Experimental results

Q: What melting point has been measured for AuZn?
A: 744 °C.

Q: What melting point has been measured for SrZrO3?
A: 2646 °C.

Q: What melting point has been measured for Au (Fm-3m)?
A: 1062 °C.

Q: What melting point has been measured for (HCl)Cl2 (solid, 1:1 HCl-Cl2 molecular compound)?
A: -115 °C.

Task: give the experimental result for AgReO4.
Answer: melting point 430 °C

Task: give the experimental result for N2H5I.
Answer: melting point 127 °C

Task: give the experimental result for MnB2 (P6/mmm, hexagonal).
Answer: melting point 1989 °C

Q: What melting point has been measured for ReSi2?
A: 2000 °C.

Q: What melting point has been measured for FeSi2?
A: 1210 °C.

Q: What melting point has been measured for NH2OH(HCl) (solid, melt decomposes)?
A: 151 °C.

Task: give the experimental result for Mg2La (Fd-3m, Cu2Mg type, incongruent).
Answer: melting point 775 °C

Task: give the experimental result for Hg48.8S51.2 (hypocinnabar).
Answer: melting point 820 °C